Measured properties

By experiment, one obtains for PbS (galena, approximate, specific gravity) a density of 7.5 g/cm³.
Measurements on Ga (near STP) yield a density of 5.904 g/cm³.
Measurements on SiC (trigonal) yield a density of 3.17 g/cm³.
Measurements on Li4SiO4 (orthorhombic) yield a density of 2.33 g/cm³.
Measurements on KCaF3 (laser host, lightly Yb-doped) yield a density of 2.67 g/cm³.
By experiment, one obtains for Na2B5O8(OH)(H2O)2 (Pna21, nasinite, measured specific gravity) a density of 2.12 g/cm³.
By experiment, one obtains for BaCl2(H2O)2 (monoclinic, 297 K) a density of 3.097 g/cm³.
Measurements on Na2Ca14Si22Al2O58(OH)8(H2O)6 (P-3, reyerite) yield a density of 2.585 g/cm³.
By experiment, one obtains for U3Ga5 (Cmcm, Pu3Pd5 type, nearly single-phase sample) a density of 10.726 g/cm³.
Measurements on FeSi (P213) yield a density of 6.1 g/cm³.
By experiment, one obtains for PbO (litharge (tetragonal)) a density of 9.35 g/cm³.
Measurements on PaI3 (298 K) yield a density of 6.69 g/cm³.
By experiment, one obtains for K4Ge4Se10 (monoclinic, first modification, directly measured density) a density of 3.59 g/cm³.
Measurements on Sb2Te3 (R-3m, tellurantimony, calculated from cell) yield a density of 6.511 g/cm³.
By experiment, one obtains for FeS (P-62c, troilite, X-ray density) a density of 4.83 g/cm³.
Measurements on Pu (δ' (tetragonal), 750 K) yield a density of 16.01 g/cm³.